| compound | Curie temperature [K], experimental |
|---|---|
| HoZn | 80 |
| Fe2CrAl (Fm-3m, L21) | 246 |
| Ba2FeMoO6 (Fm-3m) | 345 |
| Ni1.81Co0.22Mn1.45In0.52 (austenite phase, approximate) | 397 |
| HoAl2 (listed as T_C or temperature of peak magnetocaloric effect) | 30 |
| Ni41Co9Mn31.5Ga18.5 (Fm-3m, polycrystal, L2_1 austenite) | 468 |
| Ce2Fe17C2.5 (R-3m, Th2Zn17 type, C content approximate) | 589 |
| Co2ZrSn | 444 |
| Fe0.05Pd0.95 | 142 |
| MnCrO3 (triclinically distorted ilmenite type, ferrimagnetic order presumed) | 130 |
| ErAl2 | 14 |
| Pt0.548Ni0.452 | 54 |
| MnGeN2 | 448 |
| Ni49Mn30Ga21 (Fm-3m, L2_1, austenite) | 368 |
| Rb2CrCl4 (orthorhombically distorted K2NiF4 type) | 52 |
| Ni3B7O13I (onset of weak ferromagnetism) | 64 |